Values from experiment

composition, source, activation energy of diffusion [kcal/mol]
"Fe (Fm-3m, γ (fcc), <0.6 wt% Ti, for Ti, 1348 to 1498 K)", measured, 60
"SiO2 (amorphous, fused silica, molecular diffusion, for Ne)", measured, 9
"Li (polycrystal, for Zn, 333 to 448 K)", measured, 13
"ThO2 (for U, 2073 to 2273 K)", measured, 76
"Zr (α, for Cu, along c, 888 to 1132 K)", measured, 36
"Co0.58Al0.42 (Pm-3m, B2, for Co, 1273 to 1573 K)", measured, 85
"Ni (best fit to combined results, for Ni, 1143 to 1677 K)", measured, 67
"Mg0.572Ag0.428 (for Ag, 773 to 873 K)", measured, 29